Values from experiment

By experiment, one obtains for KMnF3 (orthorhombic, 95 K) a unit cell of a = 5.885 Å, c = 8.376 Å.
Measurements on Bi2Sr2CuO6 (I4/mmm) yield a unit cell of a = 3.796 Å.